Values from experiment

- CaMg(CO3)2 (dolomite): heat capacity (measured) 166.7 J/(mol K)
- Fe (273 K): heat capacity (measured) 24.56 J/(mol K)
- Al: heat capacity (measured) 24.9 J/(mol K)
- CaSO4 (anhydrite, 298 K): heat capacity (measured) 99.66 J/(mol K)
- Cu0.706Zn0.294 (α (fcc), 70-30 brass by weight, 298 K): heat capacity (measured) 24.4 J/(mol K)
- Cr2O3: heat capacity (measured) 114.26 J/(mol K)
- Ru: heat capacity (measured) 23.28 J/(mol K)
- CuSO4(H2O)1 (273 K): heat capacity (measured) 127.6 J/(mol K)